Measured properties

compound	bond length (experimental) [Å]
ZnSe (P63mc, wurtzite, for Zn-Se)	2.45
Ca3SiO5 (alite, mean of distances under 3 A, for Ca-O)	2.43
Au0.1Ni0.9 (powder, fcc, mean over all atom pairs, disordered solid solution)	2.53
TiO2 (I41/amd, anatase, shorter of two Ti-O distances, for Ti-O, 1173 K)	1.9452
Th6Mn23 (Fm-3m, Th6Mn23 type, for Th-Th)	3.595
Ca3SiO5 (P-1, T1, average, for Si-O)	1.633
Ga (α, oC8, for Ga-Ga, 298 K)	2.484
Nb2Se3 (P21/m, Mo2S3 type, within Nb(1) zigzag chains, for Nb-Nb)	2.97
NbS2 (2s, for Nb-S)	2.47
IrSb3 (Im-3, skutterudite, shorter edge of anion ring, for Sb-Sb, 298 K)	2.85
KH2PO4 (I-42d, tetragonal, for O-H, 298 K)	1.07
Ca3Si2O7 (P21/c, rankinite, average over CaO7 polyhedron, Ca3 site, for Ca-O)	2.511
Al0.015V0.985O2 (T (triclinic), average, V(1) site, for V-O, 173 K)	1.946
LiCl (Fm-3m, rocksalt, for Li-Cl)	2.565
GdBa2Cu3O7 (Pmmm, orthorhombic, Ba-O(1) bond, for Ba-O)	2.77
Na7H4Mn(IO6)3(H2O)17 (Pbcn, for Mn-O)	1.9